Measured properties

| formula | unit cell, lab-measured |
|---|---|
| FeO (Fm-3m, wustite) | a = 4.29 Å |
| Fe (γ, fcc, high-temperature phase, stable below 1400 C) | a = 3.66 Å |
| (PbO)3(H2O) (powder, tetragonal) | a = 8.01 Å, c = 9.31 Å |
| Al2O3 (P63mc, κ') | a = 5.54 Å, c = 9.02 Å |
| Si (Fd-3m, powder, nanocrystalline phase in 20 h ball-milled composite) | a = 5.43 Å |
| LiAlSi2O6 (spodumene) | a = 9.52 Å, b = 8.32 Å, c = 5.25 Å |
| La1.9Ba0.1CuO4 (LTO, Bmab, 91 K) | a = 5.35 Å, b = 5.38 Å, c = 13.24 Å |
| SrLaAlO4 (film, 100 nm strained film on SrTiO3) | c = 12.77 Å |
| Sm3Fe26.7V2.3H4.8 (powder) | a = 10.71 Å, b = 8.6 Å, c = 9.76 Å |
| W (β, cubic, possibly oxygen-stabilised) | a = 5.04 Å |
| Zn2SiO4 (R-3, H1_3 type) | a = 13.96 Å, c = 9.35 Å |
| Ta0.28B0.72 (P6/mmm, AlB2 type, high-boron composition of TaB2 phase) | c = 3.29 Å |